Measured properties

## Ni89.7Co0.4V9.6 (polycrystal)
Experimental results
Curie temperature: 123 K

## LuFe10V2 (I4/mmm, ThMn12 type)
Experimental results
Curie temperature: 483 K